- P (black phosphorus, cyclotron mass, field perpendicular to ab plane, 10.4 meV): hole mass (experimental) 0.436 m_e
- ZnO (P63mc, wurtzite, average over valence bands): hole mass (experimental) 0.59 m_e
- InAs (F-43m, zincblende, split-off, 300 K): hole mass (experimental) 0.14 m_e
- GaAs (F-43m, zincblende, density-of-states, below 100 K, recommended value, heavy holes): hole mass (experimental) 0.51 m_e
- In0.53Ga0.47As (light holes): hole mass (experimental) 0.044 m_e
- ZnS: hole mass (experimental) 0.58 m_e
- Si (approximate, anisotropy ignored, heavy holes): hole mass (experimental) 0.5 m_e
- ZnO (298 K): hole mass (experimental) 0.45 m_e
- InSb (2.2e+19 carriers per cm³, optical effective mass, p-type): hole mass (experimental) 0.2 m_e
- GaSb (along [111]): hole mass (experimental) 0.36 m_e
- CoSb3 (approximate value): hole mass (experimental) 0.07 m_e
- InSb (F-43m, zincblende, p-type, light holes, 150 K): hole mass (experimental) 0.0147 m_e
- Si (Fd-3m, diamond, 298 K): hole mass (experimental) 0.5 m_e
- Ge (298 K): hole mass (experimental) 0.28 m_e
- InP (average weighted mass): hole mass (experimental) 0.64 m_e
- ZnS (α, in the basal plane): hole mass (experimental) 0.5 m_e